Measured properties

composition, source, activation energy of diffusion [eV]
"GaAs (film, epitaxial, for Zn)", experimental, 1.7